Values from experiment

As measured, InAs (doped, resistivity 0.0003 ohm cm) is found to have a thermal conductivity of 0.32 W/(cm K).
LiNbO3 (100 K) was studied experimentally, and its thermal conductivity equals 0.13 W/(cm K).
Y2O3 (ceramic, corrected to full density, 2493.2 K) was studied experimentally, and its thermal conductivity equals 0.058 W/(cm K).
As measured, Cu (RRR = 100, zero magnetic field, 80 K) is found to have a thermal conductivity of 5.3 W/(cm K).
LaF3 (197.1 K) was studied experimentally, and its thermal conductivity equals 0.05 W/(cm K).
As measured, HgTe (F-43m, zincblende, 300 K) is found to have a thermal conductivity of 0.04 W/(cm K).
As measured, BaF2 (Fm-3m, fluorite, 373 K) is found to have a thermal conductivity of 0.11 W/(cm K).
As measured, AgBr (cast rod, 545.7 K) is found to have a thermal conductivity of 0.0053 W/(cm K).
ZnTe (155 K) was studied experimentally, and its thermal conductivity equals 0.44 W/(cm K).
H2O (P63/mmc, ice Ih, 73.15 K) was studied experimentally, and its thermal conductivity equals 0.087 W/(cm K).
Cu (commercial-purity copper C11000) was studied experimentally, and its thermal conductivity equals 3.9 W/(cm K).
As measured, Au (high-purity, 600 K) is found to have a thermal conductivity of 3 W/(cm K).
As measured, Al6Si2O13 (ceramic, mullite, 373 K) is found to have a thermal conductivity of 0.06 W/(cm K).
As measured, Cr (purity at least 99.9%, 5 K) is found to have a thermal conductivity of 2 W/(cm K).
As measured, HgTe (zincblende, 300 K) is found to have a thermal conductivity of 0.026 W/(cm K).
Be3Al2Si6O18 (P6/mcc, beryl, aquamarine variety, in the basal plane, 318.6 K) was studied experimentally, and its thermal conductivity equals 0.043 W/(cm K).
As measured, SiO2 (amorphous, 314.2 K) is found to have a thermal conductivity of 0.012 W/(cm K).
Mn27Si47 (along c, 298 K) was studied experimentally, and its thermal conductivity equals 0.03 W/(cm K).
BaTiO3 (orthorhombic, along [100], 200 K) was studied experimentally, and its thermal conductivity equals 0.058 W/(cm K).
NbC0.808 (ceramic, pressed and sintered, 298.2 K) was studied experimentally, and its thermal conductivity equals 0.1 W/(cm K).
Zr (1600 K) was studied experimentally, and its thermal conductivity equals 0.29 W/(cm K).
As measured, BeO (substrate, typical value) is found to have a thermal conductivity of 2.5 W/(cm K).
CaF2 (polycrystal, cast) was studied experimentally, and its thermal conductivity equals 0.08 W/(cm K).
As measured, Ga0.25In0.75As (polycrystal, 500 K) is found to have a thermal conductivity of 0.051 W/(cm K).
CaTiO3 (374.5 K) was studied experimentally, and its thermal conductivity equals 0.043 W/(cm K).
As measured, Dy (provisional value, in the basal plane, 298.2 K) is found to have a thermal conductivity of 0.1 W/(cm K).
AlP (F-43m, zincblende) was studied experimentally, and its thermal conductivity equals 0.9 W/(cm K).
As measured, Ni (573 K) is found to have a thermal conductivity of 0.72 W/(cm K).
As measured, Be (P63/mmc, hcp, 298 K) is found to have a thermal conductivity of 2 W/(cm K).
As measured, CuFeS2 (I-42d, chalcopyrite) is found to have a thermal conductivity of 0.065 W/(cm K).
As measured, Ge (p-type, acceptor concentration about 1e14 cm-3, 30 K) is found to have a thermal conductivity of 10 W/(cm K).
Au (highly purified specimen, 100 K) was studied experimentally, and its thermal conductivity equals 3.3 W/(cm K).